Experimental results

## Si (n-type, with Ni)
Measured results
Schottky barrier for electrons: 0.61 eV

## Si (n-type, after annealing, with alloying pits at interface, with Al)
Measured results
Schottky barrier for electrons: 0.81 eV

## AlN (film, apparent barrier, ideality factor 5.5, Si-doped n-type, 2 nm GaN cap, with Pt, 293 K)
Measured results
Schottky barrier for electrons: 0.9 eV

## GaN (graphene contact, with C)
Measured results
Schottky barrier for electrons: 1.24 eV